Values from experiment

formula	band gap (measured) [eV]
RhAsSb (ceramic, thermal gap, approximate, resistivity vs temperature, 300 to 500 K)	0.4
CdS (film, electrodeposited layer, n-type)	2.42